Laboratory data

Experiment gives PbSb2S4 (hexagonal) a unit cell of a = 22.126 Å, c = 4.342 Å. Experiment gives BPO4 (I-4, high-cristobalite type) a unit cell of a = 4.33 Å. Experiments find that AgFe3(SO4)2(OH)6 (R-3m, argentojarosite) has a unit cell of a = 7.347 Å, c = 16.58 Å. Experiment gives Ti67.6Al21.1Nb10.3Si1.0 (P63/mmc, α2, phase within two-phase alloy, composition by EDS, along c) a unit cell of c = 4.65 Å. Experiments find that Pb0.5Cu0.5SrLaCuO5 (P4/mmm, ceramic, (Pb/Cu)-1201, furnace-cooled in oxygen) has a unit cell of a = 3.787 Å, c = 8.652 Å. Experiment gives Ba(Mn0.5Nb0.5)O3 (perovskite) a unit cell of a = 4.083 Å. Experiment gives K2SnCl6 (Fm-3m, K2PtCl6 type (J1_1)) a unit cell of a = 9.99 Å. Experiments find that SmRh2Ge2 (I4/mmm, CeAl2Ga2 type) has a unit cell of a = 4.125 Å, c = 10.305 Å.